Researchers measured BaFe12O19 (film, M-type hexaferrite, 298 K) and found that its unit cell is c = 23.17 Å. Researchers measured K2HgSnSe4 (tetragonal, 203 K) and found that its unit cell is a = 8.068 Å, c = 6.95 Å. Researchers measured Zn2Sn0.1Ti0.9O4 (Fd-3m, spinel) and found that its unit cell is a = 8.487 Å. When BaTiSi3O9 (P-6c2, benitoite) is measured, the unit cell is a = 6.6 Å, c = 9.71 Å. Researchers measured La0.35Pr0.35Ca0.3MnO3 (film, tetragonally distorted perovskite, perovskite subcell (a/2), strained 300 nm film on SrTiO3) and found that its unit cell is a = 3.862 Å. When TlAsS2 (monoclinic) is measured, the unit cell is a = 15.05 Å, b = 11.333 Å, c = 6.112 Å. When HgTe (F-43m, coloradoite) is measured, the unit cell is a = 6.444 Å. When PbNa(PO3)3 (PbLi(PO3)3 type) is measured, the unit cell is a = 7.159 Å, b = 7.769 Å, c = 6.791 Å. When PbO (massicot) is measured, the unit cell is a = 5.893 Å, b = 5.49 Å, c = 4.753 Å. Researchers measured FeNi2S4 (Fd-3m, violarite) and found that its unit cell is a = 9.51 Å. When BaMnO2.99 (R-3m, 15R) is measured, the unit cell is a = 5.679 Å, c = 35.345 Å. When BCl3 (P63, hexagonal) is measured, the unit cell is a = 6.08 Å, c = 6.55 Å.